{"formula": "Ca2Mg5Si8O22F2 (at 589 nm, greatest principal value)", "source": "measured", "refractive index": 1.602}
{"formula": "BaMnF4 (at 589.3 nm, along a)", "source": "measured", "refractive index": 1.499}
{"formula": "KH2PO4 (KDP, along c)", "source": "measured", "refractive index": 1.47}
{"formula": "Mg3Si2O5(OH)4 (at 589 nm, antigorite, single value)", "source": "measured", "refractive index": 1.55}
{"formula": "MgPu(NO3)6(H2O)8 (at 589 nm, least principal value)", "source": "measured", "refractive index": 1.538}
{"formula": "(UO3)6SO3(H2O)10 (at 589 nm, least principal value)", "source": "measured", "refractive index": 1.72}
{"formula": "LiNbO3 (R3c, at 650 nm, 0.5 wt% MgO added, along c, 298 K)", "source": "measured", "refractive index": 2.1964}
{"formula": "Pb5(VO4)3Cl (P63/m, at 589 nm, vanadinite, apatite type, in the basal plane)", "source": "measured", "refractive index": 2.42}